compound, source, unit cell
"Mn3N2 (I4/mmm, powder)", experimental, "a = 2.977 Å, c = 12.265 Å"
"Fe5Si3 (P63/mcm, hexagonal P6_3/mcm, zero-pressure value of quadratic fit, 298 K)", experimental, "a = 6.76 Å, c = 4.736 Å"
"Nb3Sn (Pm-3n, A15, cubic phase)", experimental, a = 5.293 Å
Sm2O3 (monoclinic), experimental, "a = 14.177 Å, b = 3.633 Å, c = 8.847 Å"
CaAl3(PO4)(PO3OH)(OH)6 (crandallite), experimental, "a = 7.005 Å, c = 16.192 Å"
Li2CoSiO4 (Pmnb), experimental, "a = 6.2 Å, b = 10.72 Å, c = 5.03 Å"
"UIr2 (Fd-3m, MgCu2 type)", experimental, a = 7.496 Å
Ca, experimental, a = 5.58 Å